Reported measurements

| compound | heat of fusion [kJ/mol], lab-measured |
|---|---|
| Mg | 9.07 |
| MgI2 | 29 |
| BaBr2 | 31 |
| V2O5 | 65.08 |
| MgO | 77.46 |
| Pb | 4.78 |
| SiCl4 | 7.6 |
| Tl2S | 23 |
| Fe (Im-3m, bcc) | 13.81 |
| ZnCl2 | 10.2 |
| K2B8O13 (derived from formation enthalpies and enthalpy increments of crystal and liquid) | 149.8 |
| CdBr2 | 33.5 |
| CdI2 | 15.31 |
| KCN (Fm-3m, cubic) | 14.64 |
| Ni (Fm-3m, A1 (fcc)) | 17.8 |
| Mg3Al2Si3O12 (metastable congruent melting, 1500 K) | 243 |
| XeF4 (solid) | 16.3 |
| Ag3AsS3 (R3c, proustite) | 36.8 |
| In (I4/mmm, tetragonal, In type) | 3.283 |
| CsReO4 | 31.4 |
| Eu (α) | 9.2132 |
| As2S3 | 28.26 |
| Er (P63/mmc, hcp) | 19.9 |
| Na2Ti2O5 (orthorhombic) | 109.8 |
| SrF2 | 29.71 |
| Bi (rhombohedral) | 11.3 |
| NbF5 (monoclinic) | 12.2 |
| Al2(SO4)3(H2O)18 (incongruent melting) | 145.6 |
| H3PO3 (orthorhombic) | 12.84 |
| FeCl2 | 43.1 |
| Sr(OH)2 | 22.97 |
| AgCl | 12.7 |